Reported measurements

- Au0.744Cu0.256: melting point (experimental) 940 °C